Si (film, polycrystalline, n+ doped, resistivity 2.25 mohm cm, 300 K) by measurement -> thermal conductivity 0.24 W/(cm K)
Mg2Sn (lattice part, 300 K) by measurement -> thermal conductivity 0.1 W/(cm K)
SiC (P63mc, 6H, n-type, N impurity 1e17 per cm3, in the basal plane, 150 K) by measurement -> thermal conductivity 15 W/(cm K)
Mo (purity at least 99.9%, 3 K) by measurement -> thermal conductivity 0.438 W/(cm K)
TiC (sample density 4.77 g/cm3, 770.2 K) by measurement -> thermal conductivity 0.367 W/(cm K)
TiSi (polycrystal, 573 K) by measurement -> thermal conductivity 0.125 W/(cm K)
Mo (at least 99.9% pure, 14 K) by measurement -> thermal conductivity 2.01 W/(cm K)
Al2O3 (α (ruby), doped with 0.05 wt% Cr3+, 298 K) by measurement -> thermal conductivity 0.384 W/(cm K)
Ni0.3Zn0.7Fe2O4 (polycrystal, large grained, density 5.1 g/cm3, 100 K) by measurement -> thermal conductivity 0.0287 W/(cm K)
Li (Im-3m, bcc, 298 K) by measurement -> thermal conductivity 0.848 W/(cm K)
In (150 um thick sample, 275 K) by measurement -> thermal conductivity 0.8 W/(cm K)
CaTiO3 (362.3 K) by measurement -> thermal conductivity 0.034 W/(cm K)